Reported measurements

By experiment, one obtains for Cs2GeCl6 (Fm-3m, I1_1) a unit cell of a = 10.21 Å.

Measurements on RbCl (Fm-3m, rock-salt, 298 K) yield a unit cell of a = 6.58 Å.

By experiment, one obtains for V3Pt (cubic) a unit cell of a = 4.81 Å.

Measurements on CdI2 yield a unit cell of a = 4.24 Å, c = 6.84 Å.

By experiment, one obtains for Pa (body-centered tetragonal, 291 K) a unit cell of a = 3.92 Å, c = 3.24 Å.

Measurements on Nb5Ga13 (Nb5Ga13 type) yield a unit cell of a = 3.78 Å, b = 3.78 Å, c = 40.1 Å.

Measurements on Zr3N4 (cubic (c-Zr3N4)) yield a unit cell of a = 6.74 Å.

By experiment, one obtains for Sn (diamond) a unit cell of a = 6.5 Å.